formula	isomer shift (measured) [mm/s]
Mn0.9Fe0.1Te2 (Pa-3, powder, pyrite, vs metallic iron at room temperature, for Fe, 293 K)	0.78
AuCl3 (relative to 197Pt/Pt source, for Au, 4.2 K)	0.83
K3Fe(CN)6 (against 310 stainless steel, for Fe, 298 K)	0
PdMnSb (F-43m, C1b, relative to InSb at 100 K, for Sb, 100 K)	0.7
FeF2 (P42/mnm, rutile, relative to Fe metal, for Fe, 298 K)	1.4
FeAsS (arsenopyrite, relative to metallic iron, for Fe, 77 K)	0.26
FeNi (P4/mmm, tetrataenite, relative to alpha-Fe at 295 K; Alkidirate meteorite, for Fe, 298 K)	0.04
Fe2(SO4)3 (against stainless steel source at room temperature, for Fe, 77 K)	0.65
NaFe(SO4)2 (powder, monoclinic, relative to metallic iron, for Fe, 298 K)	0.46
Eu2BaZnO5 (powder, against alpha-Fe; dilute Fe dopant at Zn site, for Fe)	0.26
K2OsF6 (189Os 69.6 keV transition, relative to 189Ir metal source, for Os)	0.096
La0.5Ca0.5FeO3 (perovskite, relative to Fe foil, Fe5+ site, for Fe, 4.2 K)	-0.07